Experimental results

compound	unit cell (experimental)
GdVO3 (GdFeO3 type)	a = 5.345 Å, b = 5.623 Å, c = 7.638 Å
Cu5Sn (β'', orthorhombic, approximate composition; low-temperature form)	a = 4.55 Å, b = 5.36 Å, c = 4.31 Å
GaN (F-43m, zincblende, 298 K)	a = 4.52 Å
Hg9P5I6	a = 13.112 Å, b = 12.486 Å, c = 17.031 Å
K (Im-3m, bcc, equilibrium value at absolute zero)	a = 5.25 Å
GdBa2Cu3O7 (film, epitaxial (001) MOCVD film on LaAlO3, oxygen annealed)	c = 11.71 Å
Ru2Si3 (orthorhombic Ru2Ge3 type)	c = 5.53 Å
Rh2MnGa (B2 (disordered Heusler), doubled cell, 2a of the B2 cell)	a = 6.056 Å